{"formula": "(NH4)3H6Al(MoO4)6(H2O)7 (at 589 nm, middle principal value)", "source": "lab-measured", "refractive index": 1.7}
{"formula": "Sr0.6Ba0.4Nb2O6 (film, at 632.8 nm, polycrystalline sol-gel film on fused silica)", "source": "lab-measured", "refractive index": 2.31}
{"formula": "Si (at 4000 nm)", "source": "lab-measured", "refractive index": 3.42}
{"formula": "BaSO4 (Pnma, powder, barite, mean index, commercial mineral filler)", "source": "lab-measured", "refractive index": 1.64}
{"formula": "Zr2O(SO4)3(H2O)5 (at 589 nm, monoclinic, middle principal value)", "source": "lab-measured", "refractive index": 1.666}
{"formula": "Au (at 460 nm)", "source": "lab-measured", "refractive index": 1.662}
{"formula": "LiAlSiO4 (at 589 nm, high eucryptite, mean refractive index over directions)", "source": "lab-measured", "refractive index": 1.522}
{"formula": "(PbMg0.3333Nb0.6667O3)0.62(PbTiO3)0.38 (at 633 nm, tetragonal, poled along <001>, in the basal plane, 298 K)", "source": "lab-measured", "refractive index": 2.616}
{"formula": "TiO2 (P42/mnm, film, at 546 nm, rutile)", "source": "lab-measured", "refractive index": 2.7}
{"formula": "SiO2 (at 627.8 nm, quartz, absolute index (relative to vacuum), along c, 296 K)", "source": "lab-measured", "refractive index": 1.5522}
{"formula": "ZnO (film, at 650 nm, evaporated layer)", "source": "lab-measured", "refractive index": 1.99}
{"formula": "GaAs (mean value over 1.0-17 um)", "source": "lab-measured", "refractive index": 3.3}
{"formula": "LiNbO3 (R3c, at 600 nm, 0.5 wt% MgO added, along c, 353 K)", "source": "lab-measured", "refractive index": 2.2118}
{"formula": "TlCl (Pm-3m, at 650 nm, CsCl type)", "source": "lab-measured", "refractive index": 2.223}
{"formula": "KAlSi3O8 (at 589 nm, sanidine, greatest principal value)", "source": "lab-measured", "refractive index": 1.525}
{"formula": "Na2SO3 (P-3, at 589 nm, in the basal plane)", "source": "lab-measured", "refractive index": 1.565}
{"formula": "HKMg2B12O21(H2O)9 (C2/c, at 589 nm, kaliborite, least principal value)", "source": "lab-measured", "refractive index": 1.5081}
{"formula": "Na0.2Ca0.8Al1.8Si2.2O8 (at 589 nm, plagioclase (bytownite), middle principal value)", "source": "lab-measured", "refractive index": 1.574}
{"formula": "BaSi2O5(H2O)3 (at 589 nm, krauskopfite, least principal value)", "source": "lab-measured", "refractive index": 1.574}
{"formula": "Cu(UO2)2(PO4)2(H2O)12 (I4/mmm, at 589 nm, torbernite, water content not fixed, 8-12 H2O per formula, along c)", "source": "lab-measured", "refractive index": 1.582}
{"formula": "Fe2O3 (R-3c, at 656 nm, hematite, in the basal plane)", "source": "lab-measured", "refractive index": 3.042}
{"formula": "BaTiO3 (P4mm, at 488 nm, tetragonal, in the basal plane, 291.65 K)", "source": "lab-measured", "refractive index": 2.52}
{"formula": "MnSiO3 (at 589 nm, rhodonite, natural gem crystals, approximate, least principal value)", "source": "lab-measured", "refractive index": 1.733}
{"formula": "K2Cr2O7 (at 589 nm, biaxial crystal)", "source": "lab-measured", "refractive index": 1.738}
{"formula": "Na2Sn(OH)6 (at 589 nm, greatest principal value)", "source": "lab-measured", "refractive index": 1.582}
{"formula": "Na12Ca12Mg11Al59Si133O384(H2O)235 (at 589 nm, faujasite)", "source": "lab-measured", "refractive index": 1.48}
{"formula": "NaBH4 (at 589 nm, 298 K)", "source": "lab-measured", "refractive index": 1.542}
{"formula": "Be3Al2Si6O18 (P6/mcc, at 589 nm, beryl, natural emerald, Muzo, Colombia, mean, in the basal plane)", "source": "lab-measured", "refractive index": 1.58}
{"formula": "CsTiOAsO4 (at 660 nm, middle principal value, 298 K)", "source": "lab-measured", "refractive index": 1.8939}
{"formula": "MgF2 (at 58.4 nm)", "source": "lab-measured", "refractive index": 0.93}
{"formula": "BaZrSi3O9(H2O)3 (R32, at 589 nm, komkovite, in the basal plane)", "source": "lab-measured", "refractive index": 1.671}
{"formula": "PbS (Fm-3m, at 589 nm, halite type)", "source": "lab-measured", "refractive index": 3.89}